Experimental results

ThGe2 (ZrSi2 type) | experimental | unit cell a = 4.223 Å, b = 16.911 Å, c = 4.052 Å
ErFe1.78V0.22H4.18 (Fd-3m, powder, MgCu2 type) | experimental | unit cell a = 7.915 Å
Li3CdB3O7 | experimental | unit cell a = 10.23 Å, b = 10.74 Å, c = 5.28 Å
Ce3InS6 (La3InS6 type) | experimental | unit cell a = 16.91 Å, b = 13.944 Å, c = 4.081 Å
Ca3Nb1.5Ga3.5O12 (Ia-3d, ceramic, garnet) | experimental | unit cell a = 12.51 Å
Li3P (hP8) | experimental | unit cell a = 4.27 Å
Cr (α cI2) | experimental | unit cell a = 2.884 Å
Nd1.11Fe4B4 (commensurate superstructure cell, 298 K) | experimental | unit cell c = 35.07 Å
KNbO3 (orthorhombic perovskite, 298 K) | experimental | unit cell a = 5.69 Å, b = 3.97 Å, c = 5.73 Å
Na2NiCoF7 (orthorhombic weberite) | experimental | unit cell a = 7.2 Å, b = 10.24 Å, c = 7.4 Å
TiC (Fm-3m, powder, NaCl type, ball-milled 5 h, nominal composition Ti55C45) | experimental | unit cell a = 4.33 Å
CuBe (CsCl type) | experimental | unit cell a = 2.695 Å